| composition | unit cell, measured |
|---|---|
| Tl2SnAs2S6 (erniggliite) | a = 6.68 Å, c = 7.164 Å |
| ZnO (P63mc, wurtzite) | a = 3.249 Å, c = 5.204 Å |
| Ba2InIrO6 (P63/mmc, hexagonal BaTiO3 type) | a = 5.83 Å, c = 14.7 Å |
| Pb6Sb6S14(S3) (moëloite, orthorhombic) | a = 15.328 Å, b = 4.04 Å, c = 23.054 Å |
| Cs2VF6 (P-3m1, trigonal K2GeF6 type) | a = 6.17 Å, c = 4.98 Å |
| NaReF6 (cubic, NaSbF6 type) | a = 8.18 Å |
| Ti3Li2CdO8 (ordered spinel) | a = 8.535 Å |
| KMnF3 | a = 4.19 Å |
| Cd2Ti2O5F2 (Fd-3m, pyrochlore) | a = 10.179 Å |
| Na2SnSe3 (orthorhombic) | b = 23.725 Å |
| PtSe2Br12 | a = 8.1 Å, b = 11.15 Å, c = 6.06 Å |
| La (hexagonal) | a = 3.758 Å |